Values from experiment

VC0.773O0.099 (formula from chemical analysis) | lab-measured | unit cell a = 4.148 Å
NaIn(NCN)2 (orthorhombic) | lab-measured | unit cell a = 9.613 Å, b = 7.168 Å, c = 6.037 Å
USn3 (Pm-3m, L12) | lab-measured | unit cell a = 4.62 Å
KBr (Fm-3m, NaCl structure, 298 K) | lab-measured | unit cell a = 6.598 Å
Ta0.05V0.95S2 (P-3m1, powder, 1T) | lab-measured | unit cell a = 3.282 Å, c = 5.694 Å
Pb0.8Sn0.2Se (Fm-3m, film, NaCl type, on BaF2(111), grown under lamp irradiation) | lab-measured | unit cell a = 6.103 Å
Na2O (cF12) | lab-measured | unit cell a = 5.56 Å
AgGaGe2Se6 (orthorhombic) | lab-measured | unit cell a = 12.497 Å
Pb(UO2)3(SeO3)2O2(H2O)3 (borzęckiite, orthorhombic) | lab-measured | unit cell a = 7 Å, b = 7.13 Å, c = 17.1 Å
Ge (diamond) | lab-measured | unit cell a = 5.658 Å
KClO4 (orthorhombic) | lab-measured | unit cell a = 8.85 Å, b = 5.65 Å, c = 7.23 Å
Ti5Re4Au (Pm-3m, CsCl type) | lab-measured | unit cell a = 3.113 Å
BN (hexagonal h-BN) | lab-measured | unit cell a = 2.504 Å, c = 6.661 Å
CePO4 (P6222, hexagonal) | lab-measured | unit cell a = 7.06 Å, c = 6.44 Å
Ba8Al16Si30 (Pm-3n, type I clathrate, Al content approximate (x ~ 16)) | lab-measured | unit cell a = 10.632 Å
GdRh4B4 (P42/nmc, CeCo4B4 type) | lab-measured | unit cell a = 5.309 Å, c = 7.417 Å
K5Mo(CN)7(H2O) (I-centred triclinic cell) | lab-measured | unit cell a = 9.069 Å, b = 9.218 Å, c = 9.029 Å
KAl3(SO4)2(OH)6 (alunite, rhombohedral) | lab-measured | unit cell a = 6.982 Å, c = 17.32 Å
Sr5(PO4)3OH (P63/m, apatite) | lab-measured | unit cell a = 9.76 Å, c = 7.284 Å
LiIn (Fd-3m, powder, NaTl type, 200 K) | lab-measured | unit cell a = 6.781 Å
CaCu5 (P6/mmm, CaCu5 type) | lab-measured | unit cell a = 5.09 Å, c = 4.09 Å
Ti3S4 (P63mc) | lab-measured | unit cell a = 3.44 Å, c = 11.45 Å
SmBe13 (Fm-3c, NaZn13 type) | lab-measured | unit cell a = 10.28 Å
Ca2Mn(AsO4)2(H2O)2 (brandite) | lab-measured | unit cell a = 5.889 Å, b = 12.968 Å, c = 5.684 Å
(NH4)5V3BP3O19(H2O) (triclinic) | lab-measured | unit cell a = 8.986 Å, b = 9.177 Å, c = 13.656 Å
BiSI (orthorhombic) | lab-measured | unit cell a = 8.5 Å, b = 10.2 Å, c = 4.1 Å
TiB2 (P6/mmm, hexagonal) | lab-measured | unit cell a = 3.032 Å, c = 3.231 Å
Ce0.9Fe0.1O2 (Fm-3m, powder, fluorite, nominal composition, oxygen-deficient) | lab-measured | unit cell a = 5.403 Å
Na3V2(PO4)2F3 (orthorhombic) | lab-measured | unit cell a = 9.031 Å, b = 9.045 Å, c = 10.754 Å
Na2WO4(H2O)2 (orthorhombic) | lab-measured | unit cell a = 10.604 Å, b = 13.844 Å, c = 8.455 Å
Sn7In18S34 | lab-measured | unit cell a = 15.12 Å, b = 22.7 Å, c = 3.83 Å
K2Ag2SnSe4 (monoclinic) | lab-measured | unit cell a = 7.575 Å, b = 5.92 Å, c = 12.148 Å